Reported measurements

Experiment gives Ca0.52Na0.48Al1.52Si2.48O8 (at 589 nm, labradorite, triclinic, least principal value) a refractive index of 1.6. Experiments find that SrCoF4 (at 589 nm, least principal value) has a refractive index of 1.5. Experiment gives Y2O3 (film) a refractive index of 1.8. Experiments find that Na0.482Ca0.518Al1.518Si2.482O8 (at 589 nm, plagioclase (labradorite), low-temperature, greatest principal value) has a refractive index of 1.6. Experiments find that K4CdCl6 (at 589 nm, in the basal plane, 298 K) has a refractive index of 1.6. Experiments find that LiKSO4 (at 656.3 nm, hexagonal, in the basal plane) has a refractive index of 1.5. Experiment gives LiNbO3 (at 1550 nm, periodically poled) a refractive index of 2.2. Experiments find that SrHAsO4 (at 589 nm, least principal value) has a refractive index of 1.6. Experiments find that BaNa2Al4Si4O16 (at 589 nm, banalsite, natural mineral, near-ideal composition, middle principal value) has a refractive index of 1.6. Experiment gives NaBePO4 (at 671 nm, beryllonite, greatest principal value) a refractive index of 1.6. Experiments find that SiO2 (at 589 nm, tridymite, orthorhombic, least principal value) has a refractive index of 1.5. Experiments find that ZnO (P63mc, at 670 nm, zincite, in the basal plane) has a refractive index of 2. Experiments find that ZnSe (at 1500 nm, 298 K) has a refractive index of 2.5. Experiments find that Cr (film, at 1938 nm) has a refractive index of 3.7. Experiment gives Be3Al2Si6O18 (P6/mcc, at 589 nm, beryl (emerald), natural emerald, Chivor, Colombia, along c) a refractive index of 1.6. Experiment gives Na4Al3Si3O12Cl (at 406 nm, sodalite, natural, white) a refractive index of 1.5. Experiments find that LiNb0.08Ta0.92O3 (at 800 nm, in the basal plane, 293 K) has a refractive index of 2.2. Experiments find that Ca4O3Cl2(H2O)15 (at 589 nm, orthorhombic, middle principal value) has a refractive index of 1.5. Experiments find that Cu3(MoO4)2(OH)2 (at 589 nm, middle principal value) has a refractive index of 2. Experiments find that KClO3 (P21/m, least principal value) has a refractive index of 1.4. Experiments find that KTaO3 (at 632.8 nm) has a refractive index of 2.2. Experiment gives Au (film, at 500 nm, 298 K) a refractive index of 0.84. Experiments find that Mn9(SiO4)4(OH)2 (at 589 nm, middle principal value) has a refractive index of 1.8. Experiment gives Pb2Mn2Si2O9 (C2221, at 589 nm, kentrolite, middle principal value) a refractive index of 2.2.